Measured properties

Fe2B (film, boride layer on 38Cr2MoAl steel) | measured | microindentation hardness 18 GPa
Ga2O3 (C2/m, (001) face, β) | measured | microindentation hardness 8.91 GPa
Ni2Si (load 0.2 N, 293 K) | measured | microindentation hardness 4.4 GPa
TiSi2 (load 0.5 N, 293 K) | measured | microindentation hardness 8.92 GPa
Mg2Si (Fm-3m, 1-h long-time hardness, 573 K) | measured | microindentation hardness 1.77 GPa